Reported measurements

## Mg2GeO4 (Fd-3m, spinel)
Measured results
unit cell: a = 8.248 Å

## Fe2Al9Si4O23(OH) (staurolite)
Measured results
unit cell: a = 7.82 Å, b = 16.52 Å, c = 5.63 Å

## CdBr2 (hexagonal cell)
Measured results
unit cell: a = 3.95 Å, c = 18.67 Å

## ZnLa6Ge2S14
Measured results
unit cell: c = 5.826 Å

## Tl3AsS3 (ellisite)
Measured results
unit cell: a = 9.571 Å, c = 6.989 Å

## Cs2WBr6 (cubic)
Measured results
unit cell: a = 10.7 Å

## U (β, 993 K)
Measured results
unit cell: a = 10.759 Å, c = 5.654 Å

## FeTiH0.94 (β1 (orthorhombic))
Measured results
unit cell: a = 2.954 Å, b = 4.538 Å, c = 4.381 Å

## Nb3Al (Pm-3n, A15, recovered from 6 GPa and 1830 C, multiphase product)
Measured results
unit cell: a = 5.187 Å

## Zr2TlC (P63/mmc, Cr2AlC type (H-phase))
Measured results
unit cell: a = 3.36 Å, c = 14.79 Å

## Au5Zn8 (gamma-brass type)
Measured results
unit cell: a = 9.268 Å

## Ca5(SiO4)2(OH)2 (calciochondrodite)
Measured results
unit cell: a = 11.4 Å, b = 5.05 Å, c = 9 Å